Values from experiment

composition	density (experimental) [g/cm³]
ZnS (cubic, 193 K)	4.0903
UH6(UO2SiO4)6(H2O)30 (swamboite)	4.03
Sn (from specific gravity, average value)	7.3
CsBr (Tl-activated)	4.44
C (graphite, theoretical (X-ray) density)	2.266
W0.64N (P63, film, δ_H^III, X-ray density from approximate composition)	11
Cu2FeSnSe4 (tetragonal, X-ray density)	5.63
SiO2 (amorphous, film, thermally grown on Si)	2.27
Cu1.77S (digenite, deformed fluorite, cubic, S-rich side, 298 K)	5.602
Pb3Zn3(TeO6)(VO4)2 (P321, trigonal, X-ray density)	6.343
Y3Al5O12 (Ia-3d, garnet, theoretical (X-ray) density)	4.55
BaSr0.5Os0.5O3 (perovskite, from unit-cell volume)	6.949
LiAlSiO4 (hexagonal, a = 5.27 Å cell)	2.35
LiGaSe2 (calculated from X-ray cell)	4.24
Hg3S2SiF6 (β, hexagonal, experimental density)	6.73
KCl (sylvite, given as specific gravity)	1.99
KAlSi3O8 (orthoclase, specific gravity of mineral)	2.56
K2Hg3Ge2Se8 (orthorhombic, calculated from X-ray cell)	5.659
CaUO2(CO3)2(H2O)5 (zellerite)	3.25
BeMg3Al8O16 (taaffeite)	3.62
SiO2 (amorphous, 99.5% silica glass, nominal)	2.2
KNH2	1.59
CaCl2(H2O)6 (85 K)	1.7187
K2(UO2)2(VO4)2(H2O)3 (carnotite, from specific gravity)	4.7